In the laboratory, TiO shows a unit cell of a = 4.18 Å.
In the laboratory, NH4Br (P4/nmm, tetragonal, PH4I type, 128 K) shows a unit cell of a = 5.697 Å, c = 4.046 Å.
In the laboratory, Rb2Ta6TiO18 (P-3m1, powder) shows a unit cell of a = 7.512 Å, c = 8.231 Å.
In the laboratory, CuISe3 (rhombohedral) shows a unit cell of a = 14.083 Å, c = 14.187 Å.
In the laboratory, V3O5 (low-temperature phase, 298 K) shows a unit cell of c = 6.991 Å.
According to lab measurements, Ca4(AlO2)8(SiO2)8(H2O)16 (gismondine) has a unit cell of a = 10.02 Å, b = 10.62 Å, c = 9.84 Å.
In the laboratory, CeCu2Si2 (I4/mmm, powder, ThCr2Si2 type, 300 K) shows a unit cell of a = 4.1 Å, c = 9.924 Å.
In the laboratory, Nb2C (β, hexagonal) shows a unit cell of c = 4.974 Å.
According to lab measurements, K2RbTbF7 (cubic, (NH4)3ZrF7 type) has a unit cell of a = 9.173 Å.
According to lab measurements, FeHf2H3 (Fd-3m, Ti2Ni type, 298 K) has a unit cell of a = 12.87 Å.
In the laboratory, Sc (P63/mmc, hcp) shows a unit cell of a = 3.3 Å, c = 5.23 Å.
According to lab measurements, Zn2In2S5 (hexagonal, polytype III) has a unit cell of c = 46.2 Å.
In the laboratory, CaSe (Fm-3m, rock salt) shows a unit cell of a = 5.924 Å.
In the laboratory, Sr2FeMoO6 (I4/mmm, double perovskite) shows a unit cell of a = 5.58 Å, c = 7.9 Å.
According to lab measurements, Sb2O3 (senarmontite) has a unit cell of a = 11.14 Å.
According to lab measurements, Na0.44Bi0.44Ba0.12TiO3 (P4mm, ceramic, tetragonal perovskite) has a unit cell of a = 3.888 Å, c = 3.958 Å.
According to lab measurements, Mn9Zn6Sb2Si4O28 (yeatmanite) has a unit cell of a = 5.604 Å, b = 11.602 Å, c = 9.058 Å.
According to lab measurements, PbSO4 (anglesite) has a unit cell of a = 8.48 Å, b = 5.4 Å, c = 6.96 Å.
In the laboratory, Gd3Sc2Ga3O12 (garnet, 298 K) shows a unit cell of a = 12.567 Å.
In the laboratory, Ca2Al(OH)6(CO3)0.25(OH)0.5(H2O)2 (R-3c, hemicarboaluminate AFm) shows a unit cell of a = 5.776 Å, c = 48.812 Å.
In the laboratory, Ca2GaTaO6 (powder, doped with 0.03 Sm3+ per formula unit) shows a unit cell of a = 5.427 Å, b = 7.718 Å, c = 5.511 Å.
In the laboratory, SrCrO3 (Pm-3m, cubic perovskite, synthesised at high pressure) shows a unit cell of a = 3.82 Å.
According to lab measurements, ScRh3C (Pm-3m, filled Cu3Au type, slightly carbon-deficient ScRh3C1-x, in equilibrium with Rh and C) has a unit cell of a = 4.017 Å.
According to lab measurements, Ba3Si4Ta6O23 (P-62m) has a unit cell of a = 8.997 Å, c = 7.745 Å.
According to lab measurements, ErAl2 (Fd-3m, Cu2Mg type) has a unit cell of a = 7.795 Å.
According to lab measurements, CrSb (P63/mmc, NiAs type (B8)) has a unit cell of a = 4.12 Å, c = 5.48 Å.
In the laboratory, SiO2 (low-tridymite, monoclinic) shows a unit cell of a = 18.54 Å, b = 5.01 Å, c = 25.79 Å.
In the laboratory, NaSn0.5Fe0.5S2 (powder, trigonal) shows a unit cell of a = 3.763 Å, c = 19.896 Å.
In the laboratory, CuYPbS3 (orthorhombic) shows a unit cell of a = 10.196 Å, b = 3.937 Å, c = 12.963 Å.
According to lab measurements, La4Ge3 (I-43d, Th3P4 type) has a unit cell of a = 9.356 Å.
According to lab measurements, U (β, 993 K) has a unit cell of a = 10.759 Å, c = 5.654 Å.
In the laboratory, Ca2MnO3.80F0.20 (I4/mmm, K2NiF4 type) shows a unit cell of a = 3.702 Å, c = 12.02 Å.